RbCl (Fm-3m, NaCl structure, adiabatic, dB_S/dP, 298 K) | measured | pressure derivative of the bulk modulus 5.48
Ba8Si46 (Pm-3n, Type I clathrate) | measured | pressure derivative of the bulk modulus 8
ThS (Fm-3m, NaCl type, average of Murnaghan and Birch fits) | measured | pressure derivative of the bulk modulus 5.4
CsI (CsCl structure, from pressure derivatives of single-crystal elastic constants) | measured | pressure derivative of the bulk modulus 5.66
CoSb3 (Im-3, skutterudite) | measured | pressure derivative of the bulk modulus 6
NH4I | measured | pressure derivative of the bulk modulus 4.2
MgO (polycrystal, isothermal) | measured | pressure derivative of the bulk modulus 3.9
Fe3S (I-4, Cr3P type, isothermal, fitted with K = 156 GPa, NaCl B2 pressure scale, 300 K) | measured | pressure derivative of the bulk modulus 3.8
CsBr (Pm-3m, CsCl structure, from equation-of-state fit) | measured | pressure derivative of the bulk modulus 5.8
TlCl (Pm-3m, CsCl type, isothermal modulus, 298 K) | measured | pressure derivative of the bulk modulus 6.81
UN | measured | pressure derivative of the bulk modulus 6.3
Kr (solid, 110 K) | measured | pressure derivative of the bulk modulus 7.6
Sn | measured | pressure derivative of the bulk modulus 4.8
Al2O3 (R-3c, α-Al2O3, isothermal modulus, Hill average, 298 K) | measured | pressure derivative of the bulk modulus 4.38
BaO (6-coordinated) | measured | pressure derivative of the bulk modulus 5.7
Mg2SiO4 (polycrystal, β, data to 3 GPa) | measured | pressure derivative of the bulk modulus 4.8
Mg1.76Fe0.24SiO4 (Fd-3m, ringwoodite, hydrous with 1.00 wt% H2O) | measured | pressure derivative of the bulk modulus 5.3
MgSiO3 (Pnma, bridgmanite) | measured | pressure derivative of the bulk modulus 3.8
Fe (Im-3m, bcc) | measured | pressure derivative of the bulk modulus 5.94
SrO (Fm-3m, halite, 298 K) | measured | pressure derivative of the bulk modulus 4.4
C70 (monoclinic, 185 K) | measured | pressure derivative of the bulk modulus 14
ThS | measured | pressure derivative of the bulk modulus 5.4
Fe2SiO4 (Pnma, fayalite (olivine), adiabatic modulus, isothermal derivative) | measured | pressure derivative of the bulk modulus 4.85
MgO (Fm-3m, rocksalt (B1)) | measured | pressure derivative of the bulk modulus 4.15